Values from experiment

When Mg1.86Fe0.14SiO4 (olivine, isotropic average, 298 K) is measured, the shear modulus is 79.1 GPa.

Researchers measured Fe (Im-3m, polycrystal, bcc) and found that its shear modulus is 81.9 GPa.

Researchers measured Mo (bcc) and found that its shear modulus is 135 GPa.

Researchers measured Ni (commercial purity, 99.5% Ni, 300 K) and found that its shear modulus is 71.59 GPa.

Researchers measured B4C (ceramic, extrapolated to zero porosity, 298 K) and found that its shear modulus is 207 GPa.

When Ni (film, electroplated microspecimen) is measured, the shear modulus is 68 GPa.

When ThO2 (ceramic, porosity 1.7%, density 9530 kg/m3, 1373 K) is measured, the shear modulus is 58.84 GPa.

Researchers measured Cu0.546Ni0.193Zn0.261 (polycrystal, 298 K) and found that its shear modulus is 49.7 GPa.